Task: give the experimental result for Ba2ZnS3 (K2CuCl3 type).
Answer: unit cell a = 12.05 Å, b = 12.65 Å, c = 4.21 Å

Q: What unit cell has been measured for ZnGa2Se4 (I-4)?
A: a = 5.49 Å, c = 10.9 Å.

Task: give the experimental result for VF4 (orthorhombic pseudo-hexagonal cell).
Answer: unit cell a = 9.32 Å, b = 5.35 Å, c = 5.16 Å

Q: What unit cell has been measured for Mg5(OH)2(CO3)4(H2O)4 (hydromagnesite, monoclinic)?
A: c = 8.42 Å.

Q: What unit cell has been measured for TiPt3 (Pm-3m, L1_2)?
A: a = 3.89 Å.

Task: give the experimental result for Ca2Al0.276Fe1.724O5.
Answer: unit cell a = 5.41 Å, b = 14.69 Å, c = 5.59 Å

Q: What unit cell has been measured for Li15Cr2N9 (P4/ncc, fluorite-derived)?
A: a = 10.23 Å, c = 9.39 Å.

Task: give the experimental result for Y2BeO4 (orthorhombic).
Answer: unit cell a = 3.53 Å, b = 9.9 Å, c = 10.4 Å

Task: give the experimental result for Gd2Zr2O7 (fluorite-size cell, half the pyrochlore cell).
Answer: unit cell a = 5.26 Å

Q: What unit cell has been measured for Ru0.392Rh0.608 (ε, annealed at 1700 °C, coexisting with α)?
A: a = 2.71 Å, c = 4.32 Å.

Task: give the experimental result for Cu2FeSn3S8 (rhodostannite, tetragonal).
Answer: unit cell c = 10.31 Å

Task: give the experimental result for LiAlSi4O10 (high-temperature quartz type (β-eucryptite type) solid solution, fused natural petalite, hexagonal cell with doubled c axis).
Answer: unit cell c = 10.92 Å

Q: What unit cell has been measured for Ba10(ReO5)6Cl2 (P63cm, apatite)?
A: c = 7.78 Å.

Task: give the experimental result for Li2S (CaF2 type).
Answer: unit cell a = 5.72 Å

Task: give the experimental result for Ga (base-centred orthorhombic).
Answer: unit cell a = 4.52 Å, b = 4.52 Å, c = 7.66 Å

Q: What unit cell has been measured for Bi2O3 (α)?
A: a = 5.84 Å.

Q: What unit cell has been measured for SiO2 (middle-tridymite, orthorhombic)?
A: b = 17.21 Å, c = 40.92 Å.

Q: What unit cell has been measured for LaRhO3 (perovskite, only a listed)?
A: a = 3.94 Å.

Q: What unit cell has been measured for CaSn3 (cP4)?
A: a = 4.74 Å.

Q: What unit cell has been measured for NbC (Fm-3m, B1 (NaCl), MC_x)?
A: a = 4.47 Å.

Task: give the experimental result for PrFeO3 (293 K).
Answer: unit cell a = 5.48 Å, b = 5.58 Å, c = 7.79 Å

Task: give the experimental result for TmB6O9(OH)3 (R3c).
Answer: unit cell a = 8.36 Å, c = 20.54 Å

Q: What unit cell has been measured for Tm6Ni2.4Ga1.6 (I4/mcm, Y3Rh2 type)?
A: a = 11.32 Å, c = 24.27 Å.

Task: give the experimental result for Zn1.31Ca1.32Pb0.25Te1.04O6 (yafsoanite, cubic).
Answer: unit cell a = 12.62 Å